SrGeOS2 exhibits a forbidden gap of 3.9 eV. V3Ge is a metal (Eg = 0 eV).